Laboratory data

La0.8Ca0.2Cr0.84Co0.1Mn0.06O3 (direct, (αhν)^2 plot, UV-vis absorption) | experimental | optical gap 2.4 eV
Mg0.30Zn0.70O (P63mc, film, wurtzite, direct, film on quartz, transmission, 298 K) | experimental | optical gap 3.91 eV
Si (amorphous, film, hydrogenated a-Si:H, annealed state, sample 200A) | experimental | optical gap 1.8 eV
SnO2 (film, tetragonal, direct allowed, 0.5 wt% Al-doped, nanocrystalline, 5.3 nm crystallites, optical absorption, 298 K) | experimental | optical gap 4.0 eV
C (amorphous, film, diamond-like carbon, 0.1 um thick) | experimental | optical gap 2.1 eV
ZnGeP2 (I-42d, chalcopyrite, optical measurement) | experimental | optical gap 2.2 eV
Si (amorphous, film, hydrogenated a-Si:H, Cat-CVD, about 1 um thick, Tauc plot) | experimental | optical gap 1.75 eV
Si (amorphous, film, hydrogenated (a-Si:H), approximate) | experimental | optical gap 1.8 eV
InSb (minimum photon energy for interband absorption, 298 K) | experimental | optical gap 0.18 eV
Si (film, hydrogenated polycrystalline film, hot-wire CVD, undoped, sqrt(alpha) versus E plot) | experimental | optical gap 1.1 eV
BiIO4 (powder, indirect, hydrothermal 24 h, 30 nm crystallites, diffuse reflectance Tauc plot) | experimental | optical gap 3.2 eV
C0.681H0.319 (amorphous, film, a-C:H, plasma deposited from benzene, 400 V bias) | experimental | optical gap 1.39 eV
ZnO (film, wurtzite, pulsed laser deposited on sapphire, optical transmittance) | experimental | optical gap 3.37 eV
Ga2O3 (film, 1.4e+19 carriers per cm³, Sn-doped, n-type) | experimental | optical gap 4.9 eV
Si (amorphous, film, hydrogenated, 17% H2, glow discharge in silane) | experimental | optical gap 1.78 eV
ZrO2 (film, inner layer of anodic film on Zr, amorphous or nanocrystalline, photocurrent spectroscopy) | experimental | optical gap 4.6 eV